As measured, K2CO3 (mean over range, previously fused, 296 to 372 K) is found to have a heat capacity of 125 J/(mol K).
Sn (grey tin, 283 K) was studied experimentally, and its heat capacity equals 24.3 J/(mol K).
BN (R3m, r-BN, graphite-like rhombohedral, 298.15 K) was studied experimentally, and its heat capacity equals 20.63 J/(mol K).
As measured, SiO2 (P42/mnm, stishovite, 298 K) is found to have a heat capacity of 43.03 J/(mol K).
As measured, Zn (polycrystal, commercial, 0.08% Pb, 273 to 373 K) is found to have a heat capacity of 25.7 J/(mol K).
Sb was studied experimentally, and its heat capacity equals 25.02 J/(mol K).
MgO (fused, 99.9% MgO, 298 K) was studied experimentally, and its heat capacity equals 37.2 J/(mol K).
As measured, BP (F-43m, zincblende, 298.15 K) is found to have a heat capacity of 30.25 J/(mol K).
As measured, Pu (α, 298 K) is found to have a heat capacity of 33.4 J/(mol K).
UO3 (294.51 K) was studied experimentally, and its heat capacity equals 84.32 J/(mol K).
Ga2O3 (rhombic, 298 K) was studied experimentally, and its heat capacity equals 92.1 J/(mol K).
As measured, UB2 (298 K) is found to have a heat capacity of 55.77 J/(mol K).